- K2Mn(NH2)4 (orthorhombic): density (measured) 1.93 g/cm³
- Sc (298 K): density (measured) 2.98 g/cm³
- Mg2Si (Fm-3m, fluorite, 293 K): density (measured) 1.94 g/cm³
- Sb (grey): density (measured) 6.7 g/cm³
- FeS2: density (measured) 4.9 g/cm³
- Cu2S (III, chalcocite, orthorhombic, natural mineral, 298 K): density (measured) 5.792 g/cm³
- PbFe3(PO4)(SO4)(OH)6 (corkite): density (measured) 4.3 g/cm³
- Sn (gray): density (measured) 5.75 g/cm³
- Pt (291 K): density (measured) 21.62 g/cm³
- GeO2 (tetragonal): density (measured) 6.229 g/cm³
- C (P63/mmc, hexagonal diamond, theoretical (X-ray) density): density (measured) 3.51 g/cm³
- ZnS (hexagonal): density (measured) 4.09 g/cm³
- TeO2 (orthorhombic (tellurite), 273 K): density (measured) 5.91 g/cm³
- FeCl2 (R-3m, lawrencite, 298 K): density (measured) 3.212 g/cm³
- Tl2S (carlinite): density (measured) 8.39 g/cm³
- NbBe12 (polycrystal, pressed sample, 100% dense): density (measured) 2.91 g/cm³